[lab-measured] SiO2 (amorphous): Young's modulus = 60 GPa
[lab-measured] B4C (whisker): Young's modulus = 480 GPa
[lab-measured] Ir (Fm-3m, fcc): Young's modulus = 538 GPa
[lab-measured] (TaNb)0.6HfZrTi (polycrystal, as-cast, arc-melted): Young's modulus = 73 GPa
[lab-measured] Ni (polycrystal, annealed, commercial purity, 298 K): Young's modulus = 207 GPa
[lab-measured] Al2O3 (polycrystal, fibre of density 3.8-3.9 g/cm3): Young's modulus = 414 GPa
[lab-measured] Mg (wire): Young's modulus = 41 GPa
[lab-measured] Fe ((111) face, in-plane modulus of (111) plane, from elastic compliances): Young's modulus = 214 GPa
[lab-measured] W (Im-3m, bcc, along [110]): Young's modulus = 411 GPa
[lab-measured] SiC (ceramic, dense sintered, 298 K): Young's modulus = 410 GPa
[lab-measured] WS2 (monolayer): Young's modulus = 302.4 GPa
[lab-measured] SiC (ceramic, 97% dense, 293 K): Young's modulus = 420 GPa
[lab-measured] Cu0.706Zn0.294 (polycrystal, nominal 70Cu-30Zn brass, taken as weight percent, approximate, 298 K): Young's modulus = 100 GPa
[lab-measured] MgAl2O4 (ceramic, spinel): Young's modulus = 250 GPa
[lab-measured] Ti0.50C0.50 (film, layer in graded coating): Young's modulus = 290 GPa
[lab-measured] Sb (rhombohedral, 298 K): Young's modulus = 77.9 GPa
[lab-measured] ZrBe13 (1644 K): Young's modulus = 128 GPa
[lab-measured] W (isotropic average from single-crystal elastic constants, 673 K): Young's modulus = 395 GPa
[lab-measured] Pd (99.9% purity, 1023 K): Young's modulus = 98 GPa
[lab-measured] Pt0.826Rh0.174 (10 wt% Rh): Young's modulus = 195 GPa
[lab-measured] SiC (α, constituent phase in melt-infiltrated SiC/SiC composite, 297 K): Young's modulus = 460.3 GPa
[lab-measured] Ag (annealed): Young's modulus = 75 GPa
[lab-measured] BaF2 (Hill average of single-crystal elastic constants, 298 K): Young's modulus = 65.4 GPa
[lab-measured] BeO (fiber): Young's modulus = 400 GPa